Laboratory data

compound, source, unit cell
"NiFeVO4 (polycrystal, spinel, 298 K)", experimental, a = 8.357 Å
"Np (Im-3m, γ, bcc (A2), phase stable 540 to 640 C)", experimental, a = 3.52 Å
"AgI (F-43m, zincblende (B3))", experimental, a = 6.49 Å
"U (P42/mnm, beta, tetragonal, 973 K)", experimental, "a = 10.75 Å, c = 5.65 Å"